Q: What band gap has been measured for BiPO4?
A: 3.85 eV.

Task: give the experimental result for Bi12GeO20.
Answer: band gap 3.2 eV

Q: What band gap has been measured for Ca2Nb2O7 ((110) layered perovskite)?
A: 4.3 eV.

Q: What band gap has been measured for In0.15Ga0.85As (direct, strain relieved, E(0) from fit to temperature dependence, photoreflectance, 0 K)?
A: 1.28 eV.

Q: What band gap has been measured for LuRhO3 (perovskite, approximate value)?
A: 2.2 eV.

Task: give the experimental result for InP (direct, Γ15v-Γ1c transition).
Answer: band gap 1.3 eV

Q: What band gap has been measured for Cu2BaGeSe4 (trigonal)?
A: 1.88 eV.

Q: What band gap has been measured for As2Te3 (amorphous, film)?
A: 0.8 eV.

Task: give the experimental result for CdSnP2 (I-42d, chalcopyrite).
Answer: band gap 1.17 eV

Task: give the experimental result for Ta2O5 (film, ion-beam sputtered).
Answer: band gap 3.8 eV

Q: What band gap has been measured for Bi2SmNbO7?
A: 2.21 eV.

Task: give the experimental result for GdB66 (thermal gap from intrinsic conductivity, electrical conductivity vs temperature).
Answer: band gap 0.87 eV